Values from experiment

As measured, GaAs (density-of-states, 300 K) is found to have an electron mass of 0.0665 m_e.